Experimental results

Experiments find that SiC (F-43m, 3C, n-type, as-deposited contact, with Pt) has a Schottky barrier for electrons of 0.95 eV. Experiments find that GaAs ((100) face, 1e+17 carriers per cm³, n-type, Te-doped, no interfacial oxide, with Al) has a Schottky barrier for electrons of 0.53 eV.